Measured properties

Researchers measured (NH4)2SO4 (303 K) and found that its density is 1.7681 g/cm³.

When Fe0.9Ge0.1 (α solid solution, heat treated at 1000 C) is measured, the density is 7.97 g/cm³.

Researchers measured Gd2Fe14B and found that its density is 7.9 g/cm³.

Researchers measured Cu3Fe4(VO4)6 (Pnma, lyonsite, calculated from X-ray cell) and found that its density is 4.215 g/cm³.

Researchers measured SiC (listed as bulk density) and found that its density is 3.17 g/cm³.

When Pb3In6.67S13 (monoclinic) is measured, the density is 5.7 g/cm³.

Researchers measured Y3Al5O12 (Ia-3d, garnet) and found that its density is 4.552 g/cm³.

Researchers measured K2UO2(SO4)2(H2O)2 (Pnma) and found that its density is 3.33 g/cm³.

When Gd (P63/mmc, hcp, 293 K) is measured, the density is 7.87 g/cm³.

When HAlO2 (Pnma, diaspore, X-ray density from cell) is measured, the density is 3.38 g/cm³.

Researchers measured PtAs2 (Pa-3) and found that its density is 10.8 g/cm³.

When Sr3SnO (Pm-3m, perovskite type) is measured, the density is 4.78 g/cm³.

Researchers measured Pb7S2Br10 (hexagonal, calculated from X-ray cell) and found that its density is 6.817 g/cm³.

Researchers measured SiO2 (amorphous, quartz amorphised by neutron irradiation, 1.5e20 cm-2) and found that its density is 2.26 g/cm³.

When NiO(OH) (powder, γ, 293 K) is measured, the density is 3.85 g/cm³.

Researchers measured As4S (duranusite, calculated from cell) and found that its density is 4.5 g/cm³.